Reported measurements

SiC (P63mc, 6H, at above 2500 C, for Cu) by measurement -> solid solubility 1.2e+17 per cm³
SiC (maximum, grown by sublimation sandwich method, for Al) by measurement -> solid solubility 2e+21 per cm³
InAs (co-doping, Zn/Se = 1:1, for Zn + Se, 973 K) by measurement -> solid solubility 5.4e+20 per cm³